Measured properties

- BeO (ceramic, 99.5% pure, 298 K): density (measured) 3 g/cm³
- Co(NO3)2(H2O)6 (monoclinic, 298 K): density (measured) 1.88 g/cm³
- C60 (pristine fullerite): density (measured) 1.68 g/cm³
- ScS (Fm-3m, NaCl type, 298 K): density (measured) 3.66 g/cm³
- PSBr3: density (measured) 2.87 g/cm³
- ZnAl2O4 (gahnite (spinel), specific gravity of natural mineral): density (measured) 4.55 g/cm³
- MnO (Fm-3m, manganosite): density (measured) 5.46 g/cm³
- Co2P: density (measured) 7.55 g/cm³
- Dy5S7: density (measured) 6.35 g/cm³
- HfC (theoretical (X-ray) density): density (measured) 12.7 g/cm³
- BaH2 (orthorhombic): density (measured) 4.21 g/cm³
- LaN (cubic, theoretical (fully dense) density): density (measured) 6.85 g/cm³
- Al4Si4O10(OH)8 (nacrite): density (measured) 2.58 g/cm³
- Al2O3 (corundum): density (measured) 3.96 g/cm³
- UCo2 (cubic): density (measured) 13.83 g/cm³
- CuGaS2: density (measured) 4.45 g/cm³